Band gap
- Na₄MgGe₂Se₆: 2.53 eV
- Na₂IrO₃: 0.42 eV